Laboratory data

- Ge (298 K): unit cell (measured) a = 5.646 Å
- CeO1.812 (rhombohedral, fluorite-related, equivalent hexagonal subcell of fluorite-related structure, 298 K): unit cell (measured) a = 3.89 Å, c = 9.531 Å
- Na2MnCrF7 (P3121, trigonal weberite type, 298 K): unit cell (measured) a = 7.421 Å, c = 18.166 Å
- BaGeO3 (high, prepared with 2% Fe2O3): unit cell (measured) a = 4.58 Å, b = 5.68 Å, c = 12.76 Å
- Hf (hexagonal): unit cell (measured) a = 3.21 Å, c = 5.09 Å
- PtAs2 (Pa-3, pyrite type): unit cell (measured) a = 5.967 Å
- Ag8GeS6 (α, orthorhombic): unit cell (measured) b = 7.476 Å
- As4S3 (α-dimorphite): unit cell (measured) a = 9.12 Å, b = 7.99 Å, c = 10.1 Å
- TiAs (P63/mmc, α, γ'-MoC type, 45 at.% Ti): unit cell (measured) a = 3.65 Å
- HgI2 (P42/nmc, red, tetragonal (C13)): unit cell (measured) c = 12.36 Å
- Cr (Im-3m, bcc, 293 K): unit cell (measured) a = 2.879 Å
- YB4 (tetragonal): unit cell (measured) a = 7.086 Å, c = 4.012 Å
- NaTa0.85Ir0.15O3 (powder, orthorhombic perovskite, Pbnm, composition from EDS): unit cell (measured) a = 5.494 Å, b = 5.529 Å, c = 7.804 Å
- UO2 (cubic): unit cell (measured) a = 5.47 Å
- CO (cubic): unit cell (measured) a = 5.641 Å
- KMgCa(H2O)15Al5Si13O36 (P-6m2, offretite): unit cell (measured) a = 13.29 Å, c = 7.58 Å